formula, source, unit cell
"MnMg6O8 (ordered defect NaCl superlattice, cubic)", experimental, a = 8.38 Å
TbCrO3 (orthorhombic), experimental, c = 7.576 Å
"MgZn2 (P63/mmc, C14)", experimental, "a = 5.221 Å, c = 8.546 Å"
"Pr (Im-3m, bcc, high-temperature form, above 798 C)", experimental, a = 4.13 Å
Na3PO4(H2O)12 (P-3c1), experimental, "a = 11.91 Å, c = 12.69 Å"
"(ZrO2)0.97(Y2O3)0.03 (powder, tetragonal, annealed at 1500 °C)", experimental, "a = 3.606 Å, c = 5.174 Å"
"HoCo4B (P6/mmm, CeCo4B type, 298 K)", experimental, a = 4.976 Å
Zn4(OH)2(CO3)3(H2O)4 (hexagonal), experimental, "a = 13.32 Å, c = 7.537 Å"
Rb10(H2O)20Cd4Te(SnTe4)4 (cubic), experimental, a = 16.1 Å
"Ba4PtO6 (R-3c, K4CdCl6 type)", experimental, "a = 10.21 Å, c = 12.617 Å"
"Mn5SiB2 (I4/mcm, Cr5B3 type)", experimental, "a = 5.61 Å, c = 10.44 Å"
"Li0.508Al0.492 (Fd-3m, B32 (NaTl type))", experimental, a = 6.374 Å
CaCu3Ti4O12 (Im-3), experimental, a = 7.382 Å
"U2Ni2In (P4/mbm, powder, Mo2FeB2 type)", experimental, "a = 7.39 Å, c = 3.576 Å"
LiPd2Sn (cubic), experimental, a = 6.26 Å
Ca5(SiO4)2F2, experimental, "b = 5.05 Å, c = 8.78 Å"
PbNb3S6 (hexagonal Pb1/3NbS2 intercalate), experimental, c = 14.8 Å
FeSb2O4 (PbPb2O4 type), experimental, "a = 8.609 Å, c = 5.917 Å"
"V15Ni10Si (dodecagonal quasicrystal, period along the twelvefold axis)", experimental, c = 4.5 Å
"GaSe (hexagonal, c = 15.89 polytype)", experimental, "a = 3.73 Å, c = 15.89 Å"
BaNiO3 (2H layered hexagonal), experimental, "a = 5.629 Å, c = 4.811 Å"
WBe2 (hexagonal), experimental, "a = 4.449 Å, c = 7.285 Å"
AgBiTe2 (LiFeO2 structure), experimental, a = 6.155 Å
"Pu (β (monoclinic, I2/m), high-temperature phase, above 125 C)", experimental, "a = 9.284 Å, b = 10.463 Å, c = 7.859 Å"